{"formula": "FeCl3 (R-3, BiI3 type, rhombohedral, hexagonal axes)", "source": "measured", "unit cell": "a = 6.06 Å, c = 17.38 Å"}
{"formula": "Ce (Im-3m, δ, bcc, phase stable above 730 C)", "source": "measured", "unit cell": "a = 4.12 Å"}